{"formula": "Yb2O3 (298 K)", "source": "measured", "heat capacity [J/(mol K)]": 115}
{"formula": "CaTiO3 (perovskite, 298 K)", "source": "measured", "heat capacity [J/(mol K)]": 98.08}